formula & method & resistivity [μΩ cm] \\
\hline
Ag (polycrystal, 973.2 K) & experiment & 6.1 \\
Cu (at least 99.90% pure, 293 K) & experiment & 1.724 \\
Cu0.893Ni0.107 (90 wt% Cu, 350 K) & experiment & 14.4 \\
Pu (293 K) & experiment & 150 \\
NbN0.961 (49 at.% N, nitrided wire) & experiment & 80 \\
Au (printed as conductivity, 293 K) & experiment & 2.19 \\
ZrB2 & experiment & 10 \\
C (graphite, conductivity, HOPG, in the basal plane, 298 K) & experiment & 38.5 \\